Measured properties

Co (P63/mmc, ε, hcp) was studied experimentally, and its elastic constant C13 equals 111 GPa.

As measured, Bi2Te3 (R-3m, 300 K) is found to have an elastic constant C13 of 27.04 GPa.

Te (trigonal, 293 K) was studied experimentally, and its elastic constant C13 equals 27.5 GPa.

As measured, ZrSiO4 (I41/amd, zircon, set iii of three) is found to have an elastic constant C13 of 149.5 GPa.

Si3N4 (β, whiskers) was studied experimentally, and its elastic constant C13 equals 120 GPa.

As measured, Li2B4O7 is found to have an elastic constant C13 of 33.5 GPa.

As measured, Co (hexagonal, 298 K) is found to have an elastic constant C13 of 101.9 GPa.

As measured, KNbO3 (orthorhombic, constant electric field, 298 K) is found to have an elastic constant C13 of 182 GPa.

Pb(Mg0.3333Nb0.6667)0.67Ti0.33O3 (constant electric field, poled) was studied experimentally, and its elastic constant C13 equals 102 GPa.

Sn (white, 288 K) was studied experimentally, and its elastic constant C13 equals 44.09 GPa.

As measured, LiIO3 (α) is found to have an elastic constant C13 of 20.8 GPa.

As measured, KAlSi3O8 (orthoclase, natural mineral, first of two data sets) is found to have an elastic constant C13 of 28 GPa.

As measured, KB5O8(H2O)4 (orthorhombic, 293 K) is found to have an elastic constant C13 of 17.4 GPa.

KH2PO4 (tetragonal) was studied experimentally, and its elastic constant C13 equals 14.9 GPa.

Mg0.9865In0.0135 (P63/mmc, hcp, adiabatic, 298 K) was studied experimentally, and its elastic constant C13 equals 22.01 GPa.

Te (P3121, trigonal, adiabatic) was studied experimentally, and its elastic constant C13 equals 25 GPa.

Zr (P63/mmc, hcp, 1073 K) was studied experimentally, and its elastic constant C13 equals 65.6 GPa.

As measured, Mg (hexagonal) is found to have an elastic constant C13 of 22 GPa.

Zn (P63/mmc, hcp, adiabatic, 295 K) was studied experimentally, and its elastic constant C13 equals 53 GPa.

As measured, Cr2O3 (eskolaite, 298 K) is found to have an elastic constant C13 of 175 GPa.

CaMoO4 (293 K) was studied experimentally, and its elastic constant C13 equals 44.8 GPa.

As measured, Te is found to have an elastic constant C13 of 24.9 GPa.

As measured, SiC (P63mc, 4H, 300 K) is found to have an elastic constant C13 of 52 GPa.

As measured, CdS (298 K) is found to have an elastic constant C13 of 46.2 GPa.